Reported measurements

Ag (fcc, 298 K) | experimental | resistivity 1.617 μΩ cm